Values from experiment

In the laboratory, K0.7Na1.1Ca1.6Mg0.2(AlO2)5(SiO2)19(H2O)12.7 (dachiardite) shows a unit cell of a = 18.73 Å, b = 7.54 Å, c = 10.3 Å.